As measured, CaMgGe2O6 (diopside, decomposes to CaGeO3 garnet + MgGeO3 ilmenite, approximate) is found to have a transition pressure of 70 kbar.
Cs (to fcc Cs II) was studied experimentally, and its transition pressure equals 23.7 kbar.
RbI was studied experimentally, and its transition pressure equals 3 kbar.
As measured, Si (shock stress, second transition, from intermediate state, along [111]) is found to have a transition pressure of 137 kbar.
As measured, InSb (F-43m, (112) face, zincblende, to metallic high-pressure form, on loading under non-hydrostatic uniaxial stress normal to the face (vertical stress component)) is found to have a transition pressure of 19.5 kbar.
As measured, RbMnCl3 (6H, to perovskite, 973 K) is found to have a transition pressure of 7 kbar.
P (red, to black phosphorus, static, without shear, 298 K) was studied experimentally, and its transition pressure equals 85 kbar.
H2O (C2/c, ice V, to ice VI, 273.31 K) was studied experimentally, and its transition pressure equals 6.26 kbar.